formula, source, thermal conductivity [W/(m K)]
"C (graphite, average, commercial material, 293 K)", experimental, 42
"Al2O3 (ceramic, dense, fine-grained, typical value, 1773 K)", experimental, 6
Ti (373 K), experimental, 15.2
AlN (1273 K), experimental, 36
"Al2SiO5 (andalusite, 273 K)", experimental, 11
"NH4Br (polycrystal, solid, pressed at 8,000 atm, 83 K)", experimental, 6.7
"Al2O3 (ceramic, 373 K)", experimental, 30
B (300 K), experimental, 27.5
"BN (ceramic, hot-pressed, perpendicular to pressing direction, 1173 K)", experimental, 26.4
"BeO (ceramic, density 2.8 g/cm3, 373 K)", experimental, 210
"Rh (polycrystal, 373.2 K)", experimental, 147
Al (600 K), experimental, 230.9